Reported measurements

Q: What work function has been measured for U?
A: 3.4 eV.

Task: give the experimental result for Ag.
Answer: work function 4.65 eV